According to lab measurements, RbSr2Nb5O15 (tungsten bronze type) has a ferroelectric Curie temperature of 139 °C. According to lab measurements, Na4Ba2W2Nb8O30 has a ferroelectric Curie temperature of 365 °C. According to lab measurements, CaB3O4(OH)3(H2O) (colemanite) has a ferroelectric Curie temperature of -7 °C. According to lab measurements, Li0.226Ba0.774Nb1.774O5.322 (tetragonal tungsten bronze) has a ferroelectric Curie temperature of 612 °C. In the laboratory, Ba0.07K0.45Bi0.47TiO3 (ceramic) shows a ferroelectric Curie temperature of 297 °C. According to lab measurements, Bi4Ti2.985(Cu0.3333Nb0.6667)0.015O12 (ceramic) has a ferroelectric Curie temperature of 678 °C. According to lab measurements, BaTiO3 (from permittivity maximum) has a ferroelectric Curie temperature of 120 °C. In the laboratory, PbTiO3 (tetragonal) shows a ferroelectric Curie temperature of 492 °C.